Laboratory data

When Ni3Ga (α', incongruent, peritectic) is measured, the melting point is 1480 K.

When In (body-centred tetragonal) is measured, the melting point is 430 K.

Researchers measured Pt0.826Rh0.174 and found that its melting point is 2110 K.

Researchers measured Tm and found that its melting point is 1820 K.